By experiment, one obtains for Mg2Si (film, 3.9e+20 carriers per cm³, Bi-doped, n-type, polycrystalline sputtered film on glass, Hall) an electron mobility of 2.4 cm²/(V s).

By experiment, one obtains for AgBr (photoexcited carriers, impurity-limited, sample dependent, Hall, 4.2 K) an electron mobility of 140000 cm²/(V s).

Measurements on In0.53Ga0.47As (n-type, doped, majority carrier, 298 K) yield an electron mobility of 7000 cm²/(V s).

Measurements on In2O3 (amorphous, film, 3e+20 carriers per cm³, H-doped n-type, as deposited, Hall) yield an electron mobility of 55.8 cm²/(V s).

Measurements on InGaO3 (amorphous, film, 1e+18 carriers per cm³, approximate, 50% Ga cation content, Hall, 298 K) yield an electron mobility of 1 cm²/(V s).

Measurements on InAs (film, heavily Si-doped thin film on metamorphic buffer, sheet density 1.60e13 cm-2, Hall, 295 K) yield an electron mobility of 6440 cm²/(V s).

Measurements on GaAs (3.8e+17 carriers per cm³, n-type, Te-doped, Hall, 77 K) yield an electron mobility of 3413 cm²/(V s).

By experiment, one obtains for In1.82Sn0.18O3 (film, 6.8e+20 carriers per cm³, rf-sputtered at 50 W, 100 nm thick, Hall, 298 K) an electron mobility of 17.4 cm²/(V s).

By experiment, one obtains for InAs (F-43m, film, 2e+15 carriers per cm³, zincblende, n-type, annealed epitaxial film on InAs, 77 K) an electron mobility of 120000 cm²/(V s).

Measurements on ZnO (film, 6e+19 carriers per cm³, Ga-doped, n-type, N-implanted 1e16 cm-2, annealed in O2 at 550 C, Hall) yield an electron mobility of 21 cm²/(V s).

By experiment, one obtains for Ga0.47In0.53As (film, 8e+13 carriers per cm³, undoped epitaxial layer, lattice matched on InP, Hall, 77 K) an electron mobility of 80000 cm²/(V s).

Measurements on Pb0.85Sn0.15Se (Fm-3m, 6.2e+19 carriers per cm³, rock-salt, n-type, Sb-doped, Hall, 298 K) yield an electron mobility of 267 cm²/(V s).

Measurements on Hg0.6Cd0.4Te (n-type, 300 K) yield an electron mobility of 3000 cm²/(V s).

Measurements on SnS (polycrystal, n-type, grain-boundary scattering present) yield an electron mobility of 8.3 cm²/(V s).

By experiment, one obtains for ZnTe (F-43m, zincblende, unintentionally doped) an electron mobility of 340 cm²/(V s).

Measurements on Si (undoped, lattice-scattering limited, drift, 290 K) yield an electron mobility of 1450 cm²/(V s).

Measurements on SiC (P63mc, 6H, N-doped, approximate maximum, Hall factor taken as 1, Hall, 110 K) yield an electron mobility of 1000 cm²/(V s).

Measurements on SiC (P63mc, 1e+18 carriers per cm³, 6H, approximate value) yield an electron mobility of 200 cm²/(V s).

Measurements on SnO2 (film, 4e+20 carriers per cm³, doped with 11.0 mole % Sb, spray hydrolysis at 650 C, Hall) yield an electron mobility of 3 cm²/(V s).

By experiment, one obtains for SiC (3.5e+17 carriers per cm³, 6H + 15R, n-type, intergrown 6H and 15R polytypes, Hall, 293 K) an electron mobility of 200 cm²/(V s).

By experiment, one obtains for Cd2SnO4 (film, 3.4e+20 carriers per cm³, reactive DC sputtered on PET) an electron mobility of 30 cm²/(V s).

Measurements on GdB4 (ceramic, 8e+21 carriers per cm³, single-band analysis, corrected for porosity, Hall, 293 K) yield an electron mobility of 27 cm²/(V s).

Measurements on Ba7.93Ga15.76Ge0.08Sn30.24 (I-43m, 2.8e+19 carriers per cm³, type-VIII clathrate, n-type, Sn flux, Hall, 300 K) yield an electron mobility of 67 cm²/(V s).

By experiment, one obtains for GaAs (film, 3.5e+17 carriers per cm³, n-type, Si-doped epitaxial layer, 77 K) an electron mobility of 3380 cm²/(V s).

By experiment, one obtains for Bi12SiO20 (drift, 298 K) an electron mobility of 3.4 cm²/(V s).

Measurements on ZnO (film, 3.1e+17 carriers per cm³, n-type, c-axis-oriented epitaxial film on sapphire, in the basal plane, Hall, 80 K) yield an electron mobility of 3.36 cm²/(V s).

By experiment, one obtains for GaAs (F-43m, zincblende, low doping, about 1e15 cm-3, 298 K) an electron mobility of 8500 cm²/(V s).

Measurements on Li0.4Co4Sb12 (2e+20 carriers per cm³, filled skutterudite, n-type, high-pressure synthesised, 300 K) yield an electron mobility of 61 cm²/(V s).

By experiment, one obtains for Si (doped with 1e16 cm-3 phosphorus, 300 K) an electron mobility of 1100 cm²/(V s).

Measurements on GaAs (film, semi-insulating, MBE grown at 420 C, annealed at 590 C, Hall, 298 K) yield an electron mobility of 4800 cm²/(V s).

Measurements on ZnO (2e+17 carriers per cm³, n-type, gas-phase grown, Hall, 298 K) yield an electron mobility of 168 cm²/(V s).

Measurements on ZnS (F-43m, zincblende, intrinsic, 300 K) yield an electron mobility of 165 cm²/(V s).